Measured properties

Experiments find that Nd2S3 (α, approximate, 100 K) has a thermal conductivity of 2.9 W/(m K).

Experiment gives TiO2 (600 K) a thermal conductivity of 4 W/(m K).

Experiments find that Cu3SbSe4 has a thermal conductivity of 3 W/(m K).

Experiments find that KCl (250 K) has a thermal conductivity of 8.5 W/(m K).

Experiment gives Al2O3 (typical value, 373.2 K) a thermal conductivity of 28 W/(m K).

Experiment gives NbN (ceramic, pressed and sintered, 298 K) a thermal conductivity of 10 W/(m K).

Experiments find that Be (589 K) has a thermal conductivity of 118 W/(m K).

Experiments find that CrN (Fm-3m, NaCl type) has a thermal conductivity of 12 W/(m K).